Experimental results

| compound | unit cell, experimental |
|---|---|
| PtSb0.73Bi0.27 (stumpflite) | a = 4.175 Å, c = 5.504 Å |
| Li3Bi (Fm-3m, DO_3) | a = 6.71 Å |
| KMnF3 (perovskite, cubic or pseudocubic perovskite cell) | a = 4.19 Å |
| Na (Im-3m, bcc (A2), 80 K) | a = 4.24 Å |
| NH4FeF4 (TlAlF4-related) | a = 7.58 Å, b = 7.58 Å, c = 6.36 Å |
| Ni3V2O8 | a = 5.936 Å, b = 11.42 Å, c = 8.24 Å |
| Ca0.2Fe0.8SiO3 (clinopyroxene) | a = 9.76 Å, b = 9.057 Å, c = 5.234 Å |
| YP5O14 (type III) | a = 8.718 Å, b = 12.73 Å, c = 8.939 Å |
| La (Im-3m, γ, bcc, above 865 C) | a = 4.26 Å |
| Ag3AsS3 (R3c, proustite) | c = 8.64 Å |
| Ta2N (P-3m1, Mo2C type, pseudohexagonal) | a = 3.048 Å, c = 4.918 Å |
| Fe2O3 (P41212, maghemite (γ, defect spinel), tetragonal) | a = 8.347 Å, c = 25.01 Å |
| SrAl4 (I4/mmm, BaAl4 type) | a = 4.463 Å |
| C (Fd-3m, powder, diamond, heavily boron-doped (about 1.5% B), with vacancies, 293 K) | a = 3.571 Å |
| TiS2 (P-3m1) | a = 3.409 Å |
| KBaCu3ZnS4 (tetragonal) | a = 3.903 Å, c = 12.964 Å |
| Cd(NH4)2(PO3)4 | a = 11.34 Å, b = 13.2 Å, c = 7.879 Å |
| Nd2CuO4 (tetragonal) | a = 3.942 Å, c = 12.12 Å |
| Ag2CdSnS4 (orthorhombic, low-temperature modification, indexed in Cmc21, one of two possible cells) | a = 12.158 Å, b = 7.048 Å, c = 6.659 Å |
| Ag2Te (Fm-3m, β, cubic) | a = 6.58 Å |
| BaZnP2O7 | a = 5.316 Å, b = 7.309 Å, c = 7.579 Å |
| SiP2 (SiP2(r), GeAs2 type) | a = 13.97 Å |
| RuNb (β'' martensite, monoclinic, low-temperature phase) | b = 4.23 Å |
| Ta3Al (Im-3m, bcc (A2), metastable, rapidly quenched) | a = 3.283 Å |